Experimental results

Experiments find that Pr0.8Ca0.2VO3 (low temperature, for V) has an ordered moment of 0.85 μB.
Experiment gives HoMn2O5 (Mn3+ site, helical order, for Mn, 1.5 K) an ordered moment of 3.38 μB.
Experiments find that NiS (P63/mmc, NiAs type, approximate, low-temperature phase below 260 K, for Ni) has an ordered moment of 1.7 μB.
Experiments find that FeSO4 (Cmcm, orthorhombic, for Fe, 4.2 K) has an ordered moment of 4.1 μB.